Values from experiment

K0.039Na0.745Ca0.216Al1.216Si2.784O8 (at 589 nm, plagioclase, heat-treated, after heat treatment, middle principal value) | experimental | refractive index 1.544
Nb0.67Ti0.33 (at 2000 nm, annealed 7 h at 1200 C) | experimental | refractive index 4
Zn3(PO4)2(H2O)4 (P-1, at 589 nm, parahopeite, middle principal value) | experimental | refractive index 1.625
MgCO3(H2O)5 (at 589 nm, lansfordite, monoclinic, greatest principal value) | experimental | refractive index 1.5023
PbCO3 (Pnma, at 589 nm, cerussite, least principal value) | experimental | refractive index 1.803
Zn2AsO4(OH) (at 589 nm, greatest principal value) | experimental | refractive index 1.758
Ca4Al6O12(SO4) (I4132, at 589 nm, cubic, distorted sodalite type) | experimental | refractive index 1.569
CaCu(AsO4)(OH) (at 589 nm, conichalcite, natural crystal, minor V for As, greatest principal value) | experimental | refractive index 1.846
Ca4Al6O12F2 (at 589 nm, hexagonal, along c) | experimental | refractive index 1.618
ZnO (at 2000 nm, hexagonal, in the basal plane) | experimental | refractive index 1.9197
Al23O27N5 (Fd-3m, spinel, electronic long-wavelength limit, extrapolated from dispersion) | experimental | refractive index 1.771
InSb (at 400 nm) | experimental | refractive index 3.14
Cu (at 440 nm) | experimental | refractive index 1.107
ZnSe (film, average over film preparations) | experimental | refractive index 2.44
NiSO4(H2O)7 (at 589 nm, orthorhombic, greatest principal value) | experimental | refractive index 1.4923
MgSb2O6 (P42/mnm, at 589 nm, byströmite, along c) | experimental | refractive index 1.915
LiTaO3 | experimental | refractive index 2.14
SiO2 (amorphous, infrared window material) | experimental | refractive index 1.45
Zn4(PO4)2(OH)2(H2O)3 (P21/c, at 589 nm, spencerite, least principal value) | experimental | refractive index 1.586
Y3Al5O12 (Ce-doped) | experimental | refractive index 1.82
FeO(OH) (at 671 nm, goethite, lithium line, greatest principal value) | experimental | refractive index 2.35
GaAs (at 400 nm, 300 K) | experimental | refractive index 4.15
KB5O8(H2O)4 (at 765 nm, along c, 298 K) | experimental | refractive index 1.4171
Rb2Zn(SO4)2(H2O)6 (at 589 nm, monoclinic, greatest principal value) | experimental | refractive index 1.4976
SiO2 (amorphous, at 355 nm, fused silica) | experimental | refractive index 1.48
Al2Si2O5(OH)4 (P-1, at 589 nm, kaolinite, least principal value) | experimental | refractive index 1.556
AgCl | experimental | refractive index 2
NaCa3(CO3)2F3(H2O) (P32, at 589 nm, sheldrickite, in the basal plane) | experimental | refractive index 1.538
K2CrO4 (at 589 nm, tarapacaite, α, orthorhombic) | experimental | refractive index 1.722
Mn2(OH)(AsO4) (at 589 nm, eveite, least principal value) | experimental | refractive index 1.7
Pb3Mn(AsO3)2(AsO2(OH)) (Pc, at 589 nm, trigonite, greatest principal value) | experimental | refractive index 2.12
Mg2CO3(OH)2(H2O)3 (C2, at 589 nm, artinite, greatest principal value) | experimental | refractive index 1.556